Reported measurements

[lab-measured] Tb (P63/mmc, hcp, below a narrow helical phase): magnetic order = ferromagnetic
[lab-measured] MnV2O4 (spinel, non-coplanar below 53 K): magnetic order = ferrimagnetic
[lab-measured] BaYCuFeO5 (double perovskite, oxygen content 5+delta): magnetic order = antiferromagnetic
[lab-measured] NdAlGa (P6/mmm, AlB2 type): magnetic order = antiferromagnetic
[lab-measured] MnRh: magnetic order = antiferromagnetic
[lab-measured] LaMnO3 (perovskite, A-type): magnetic order = antiferromagnetic
[lab-measured] CaCu3Mn4O12 (Im-3, A-site-ordered perovskite): magnetic order = ferrimagnetic
[lab-measured] Gd1.02Sc0.98Ge0.9Sb0.1 (I4/mmm, polycrystal, CeScSi type): magnetic order = ferromagnetic